Going from Cs2TeI6 to SbI3(S8)3, the band gap rises from 1.5 eV to 2.52 eV.